Mn1.54Ga (P4/mmm, film, L1_0, uniaxial Ku, on MgO (001), 300 K) was studied experimentally, and its magnetic anisotropy constant equals 1.5 MJ/m³.

Fe0.5Co0.1Ni0.4 (653 K) was studied experimentally, and its magnetic anisotropy constant equals 0.0007 MJ/m³.

Fe0.5Co0.1Ni0.4 (K1; composition in %, 293 K) was studied experimentally, and its magnetic anisotropy constant equals 0.0061 MJ/m³.

Ni (Fm-3m, fcc, K1, 298 K) was studied experimentally, and its magnetic anisotropy constant equals -0.00548 MJ/m³.

Fe0.94Co0.06 (Im-3m, film, bcc, 12 nm epitaxial film on GaAs(001), annealed at 300 C) was studied experimentally, and its magnetic anisotropy constant equals 0.0391 MJ/m³.

As measured, Ni2MnGa (14M martensite, between c and b axes, nominal composition) is found to have a magnetic anisotropy constant of 0.07 MJ/m³.

As measured, GdCo4B (K1, 4.2 K) is found to have a magnetic anisotropy constant of 0.43 MJ/m³.

As measured, Fe0.208Co0.148Ni0.644 (K1; composition converted from mass %, 671 K) is found to have a magnetic anisotropy constant of -0.0003 MJ/m³.

Mn0.40Ni0.20Fe2.40O4 (K1, 90 K) was studied experimentally, and its magnetic anisotropy constant equals -0.012 MJ/m³.

As measured, BaFe12O19 (M-type, uniaxial Ku1, 293 K) is found to have a magnetic anisotropy constant of 0.33 MJ/m³.

Fe (Im-3m, bcc, K1, 298 K) was studied experimentally, and its magnetic anisotropy constant equals 0.0481 MJ/m³.

Fe0.1Ni0.9 (K1, 293 K) was studied experimentally, and its magnetic anisotropy constant equals -0.0007 MJ/m³.

Sm3Fe5O12 (garnet, 300 K) was studied experimentally, and its magnetic anisotropy constant equals -0.0025 MJ/m³.

MgFe2O4 (spinel, 88 K) was studied experimentally, and its magnetic anisotropy constant equals -0.015 MJ/m³.

As measured, Fe2.990O4 (K1, 290 K) is found to have a magnetic anisotropy constant of -0.0134 MJ/m³.

As measured, Gd16Tb6Co78 (amorphous, film, uniaxial constant Ku) is found to have a magnetic anisotropy constant of 0.04 MJ/m³.